Experimental results

U3Si2 (P4/mbm, tetragonal) by measurement -> melting point 1665 °C
ZrN (fcc) by measurement -> melting point 3000 °C
HgBr2 by measurement -> melting point 236 °C
BiCl3 by measurement -> melting point 230.5 °C
Ni5P2 (HT, incongruent) by measurement -> melting point 1161 °C
K3TiBr6 by measurement -> melting point 662 °C
CdBr2 by measurement -> melting point 565 °C
Tl2CrO4 by measurement -> melting point 635 °C
Pb by measurement -> melting point 327.5 °C
FeSO4(H2O)7 (melanterite) by measurement -> melting point 64 °C
NaSn13Pb5BiTe20 (polycrystal, cubic) by measurement -> melting point 839 °C
Cr2O3 (volatilizes) by measurement -> melting point 2275 °C
TaC (Fm-3m, rock-salt) by measurement -> melting point 3983 °C
CaHI (P4/nmm, PbFCl type) by measurement -> melting point 685 °C
TiP by measurement -> melting point 1950 °C
NaPO3 (soluble form of metaphosphate) by measurement -> melting point 627.6 °C